composition & method & hole mass [m_e] \\
\hline
IrSb3 & experiment & 0.17 \\
Si (density-of-states, 100 K) & experiment & 0.83 \\
Ge (single overall value) & experiment & 0.36 \\
GaP (parallel to [111], heavy holes) & experiment & 0.67 \\
Si (smallest effective mass) & experiment & 0.16 \\
InAs (density-of-states, 300 K) & experiment & 0.406 \\
ZnTe (F-43m, zincblende, 300 K) & experiment & 0.68 \\
Si (diamond structure, light holes) & experiment & 0.153 \\
CdSb (300 K) & experiment & 0.1 \\
Mg2Sn (Fm-3m, CaF2 type, single value for the two degenerate upper valence bands) & experiment & 1.3 \\
Si (Fd-3m, diamond, average, light holes) & experiment & 0.153 \\
CdTe (light hole, along [110], 1.5 K) & experiment & 0.12 \\